By experiment, one obtains for NH4H2AsO4 (mean from transition temperature to 25 C, along a, 216 to 298 K) a linear thermal expansion coefficient of 25.1 10⁻⁶/K.
By experiment, one obtains for BaZr0.9Y0.1O3 (ceramic, cubic perovskite, ambient or dry air, oxygen-deficient (3-delta), 373 to 1073 K) a linear thermal expansion coefficient of 7.4 10⁻⁶/K.
By experiment, one obtains for La0.7Sr0.3MnO3 (perovskite, temperature range not clearly stated) a linear thermal expansion coefficient of 11.7 10⁻⁶/K.
By experiment, one obtains for H2O (P63/mmc, ice Ih, 213.15 K) a linear thermal expansion coefficient of 41.5 10⁻⁶/K.
Measurements on Yb (polycrystal, 3.48 K) yield a linear thermal expansion coefficient of 0.095 10⁻⁶/K.
By experiment, one obtains for Co (averaged over directions, 300 K) a linear thermal expansion coefficient of 12.2 10⁻⁶/K.
Measurements on C (diamond, substrate material) yield a linear thermal expansion coefficient of 1.2 10⁻⁶/K.
By experiment, one obtains for Al22.667O28N4 (nominal composition, x typically 1, 300 to 1173 K) a linear thermal expansion coefficient of 7.8 10⁻⁶/K.
Measurements on Si3N4 (ceramic, α, sintered) yield a linear thermal expansion coefficient of 3 10⁻⁶/K.
Measurements on Cu (Fm-3m, fcc, 298 to 573 K) yield a linear thermal expansion coefficient of 17.7 10⁻⁶/K.
By experiment, one obtains for Be (P63/mmc, hcp, 273 to 373 K) a linear thermal expansion coefficient of 12.3 10⁻⁶/K.
Measurements on GaPO4 (low cristobalite, orthorhombic, mean below transition to cubic phase, along c) yield a linear thermal expansion coefficient of 23.2 10⁻⁶/K.